Reported measurements

[measured] BNS2Cl6 (P21/c, both S-Cl bonds in cation, for S-Cl): bond length = 1.985 Å
[measured] Mg2SiO4 (Pnma, olivine, mean, octahedral site A(1); natural crystal, about 10% Fe, for Mg-O): bond length = 2.1 Å
[measured] Th2Zn17 (R-3m, Th2Zn17 type, for Zn-Zn): bond length = 2.56 Å
[measured] Nd0.5Sr0.5MnO3 (charge-ordered phase, short bond, for Mn-O, along [-110], 10 K): bond length = 1.881 Å
[measured] AgSbS2 (miargyrite, shortest bond, second Sb site, for Sb-S): bond length = 2.48 Å
[measured] LiF (Fm-3m, rocksalt, for Li-F): bond length = 2.008 Å
[measured] Ni4B3 (Pnma, orthorhombic, B(1)-B(1) chain, limited accuracy, for B-B): bond length = 1.86 Å
[measured] EuPt2Si2 (I4/mmm, ThCr2Si2 type, for Pt-Si): bond length = 2.44 Å
[measured] NiS2 (Pa-3, pyrite, for Ni-S): bond length = 2.39 Å
[measured] GaN (F-43m, zincblende, for Ga-N): bond length = 1.957 Å
[measured] CsH3(SeO3)2 (phase I, Se(1)-O(3), for Se-O, 298 K): bond length = 1.689 Å
[measured] RbO3 (one of two inequivalent O-O bonds, for O-O): bond length = 1.344 Å
[measured] Au (fcc, for Au-Au, 298 K): bond length = 2.88 Å
[measured] Zn(S3N2O2)2(AsF6)2(SO2)2 (P21/c, F(1) site, for Zn-F): bond length = 2.082 Å
[measured] La2SnS5 (Pbam, for La-S): bond length = 2.804 Å
[measured] Zn2(NH3)2(NH2)3Cl (P21212, shortest Zn-N, to bridging amide, for Zn-N, 298 K): bond length = 1.991 Å
[measured] LiBr (Fm-3m, rock-salt, for Li-Br, 298 K): bond length = 2.75 Å
[measured] Tb2O3 (Mn2O3 type, for Tb-O): bond length = 2.29 Å
[measured] GeP3 (R-3m, SnP3 type, for Ge-P): bond length = 2.484 Å
[measured] NH4H2AsO4 (for As-O, 298 K): bond length = 1.682 Å
[measured] FeAs2 (Pnnm, marcasite/loellingite type, two of the six cation-anion bonds, for Fe-As, 298 K): bond length = 2.387 Å
[measured] Na4Sn2Ge4O12(OH)4 (P-1, shortest at Ge(1) site, for Ge-O): bond length = 1.696 Å
[measured] Pb (Fm-3m, fcc, stated as at the melting point, for Pb-Pb): bond length = 3.5 Å
[measured] Rh(NH3)5Br3 (mean metal-ammonia distance, for Rh-N): bond length = 2.056 Å
[measured] Fe2Mo3O8 (P63mc, kamiokite, mean, octahedral Fe site, for Fe-O): bond length = 2.11 Å
[measured] Al2O3 (γ, tetrahedral site, for Al-O): bond length = 1.777 Å
[measured] Ca3FeRhO6 (R-3c, powder, for Rh-O, 298 K): bond length = 2.05 Å
[measured] Ir3Ge7 (Ir3Ge7 type, cI40, for Ir-Ir): bond length = 2.76 Å
[measured] Cs3Nb2Br9 (metal-metal double bond in Nb2X9 dimer, for Nb-Nb): bond length = 2.77 Å
[measured] Li2Ge7O15 (Pbcn, shortest at Li(2) site, for Li-O): bond length = 2.01 Å
[measured] KHSeO4 (Se-OH bond, to hydroxyl oxygen, for Se-O): bond length = 1.724 Å
[measured] Rb2Se (antifluorite, for Rb-Se): bond length = 3.47 Å